Laboratory data

compound & method & Pockels coefficient [pm/V] \\
\hline
Bi12GeO20 (at 633 nm, r41, unclamped, absolute value) & experiment & 3.8 \\
Ba0.5Sr0.5Nb2O6 (at 632.8 nm, effective (ne/no)^3 r33 - r13, DC field) & experiment & 205 \\
LiTaO3 (r33) & experiment & 30 \\
LiNbO3 (r33, light polarised parallel to c) & experiment & 30.8 \\
LiNbO3 (at 633 nm, r22, 298 K) & experiment & 6.8 \\
NH4H2PO4 (tetragonal, r41) & experiment & 24.5 \\
NH4H2PO4 (at 556 nm, component printed as r3, 295 K) & experiment & 8.5 \\
LiIO3 (r13, clamped) & experiment & 4.1 \\